KCl (Bi3+ ion, for Bi, 548 to 673 K) was studied experimentally, and its activation energy of diffusion equals 0.63 eV. As measured, NiS (for S, in the basal plane, 1073 to 1153 K) is found to have an activation energy of diffusion of 3.8 eV. As measured, Al (fcc, for Al) is found to have an activation energy of diffusion of 1.31 eV. As measured, Fe (for Pd, 1373 to 1573 K) is found to have an activation energy of diffusion of 2.91 eV. Ge (relaxed, for As, 763 to 873 K) was studied experimentally, and its activation energy of diffusion equals 2.42 eV. Mg2SiO4 (olivine, O2 site, for O, 1548 to 1901 K) was studied experimentally, and its activation energy of diffusion equals 3.86 eV. As measured, CdTe (for Cl, 793 to 1073 K) is found to have an activation energy of diffusion of 1.6 eV. InSb (low concentration limit, for Cd, 523 to 773 K) was studied experimentally, and its activation energy of diffusion equals 1.1 eV. Fe (γ, for C) was studied experimentally, and its activation energy of diffusion equals 1.3888 eV. Ca5(PO4)3F (apatite, for Pb, in the basal plane, 873 to 1473 K) was studied experimentally, and its activation energy of diffusion equals 2.3677 eV. As measured, V (for Fe, 1688 to 2090 K) is found to have an activation energy of diffusion of 4 eV. As measured, Si (for Bi, 1273 to 1473 K) is found to have an activation energy of diffusion of 4.12 eV. GaAs (for Cu, 700 to 1250 K) was studied experimentally, and its activation energy of diffusion equals 0.52 eV. KI (doped with precursor 133I, for Xe, 423 to 773 K) was studied experimentally, and its activation energy of diffusion equals 1.03 eV. As measured, Se (for Se, along c) is found to have an activation energy of diffusion of 1.2 eV. SiO2 (amorphous, for D2) was studied experimentally, and its activation energy of diffusion equals 0.455 eV.